Values from experiment

- Cd0.95Mg0.05Te (direct, 298 K): band gap (measured) 1.6 eV